Values from experiment

| compound | microindentation hardness [GPa], measured |
|---|---|
| Mo2C (hexagonal close-packed) | 18 |
| NbC (293 K) | 20.5 |
| Y2O3 (ceramic) | 6.6 |
| Cu2SnS3 (298 K) | 2.8 |
| TiSi2 (load 0.5 N, 293 K) | 8.92 |
| C (Fd-3m, diamond, natural diamond) | 100 |
| SiC (hexagonal) | 33.4 |
| SiO2 ((0001) face, quartz, load 0.50 N, clear quartz) | 9.7089 |